Experimental results

Measurements on Ca2SiO4 (α'm, 1173 K) yield a unit cell of b = 6.85 Å, c = 9.5 Å. Measurements on TlGaSnSe4 (cubic) yield a unit cell of a = 13.476 Å. By experiment, one obtains for BaH2 a unit cell of a = 6.788 Å, b = 7.829 Å, c = 4.167 Å. Measurements on Nd2Te3 (Sb2S3 type) yield a unit cell of a = 12.16 Å, b = 4.37 Å, c = 11.93 Å.